| Compound | $E_g$ (eV) |
|---|---|
| arsenic trisulfide | 2.5 |
| bismuth thiobromide | 1.88 |
| Dy4GaSbS9 | 2.58 |
| zirconium disulphide (ZrS2) | 1.68 |
| KSb5S8 | 1.82 |
| Ag2SrSiS4 | 2.08 |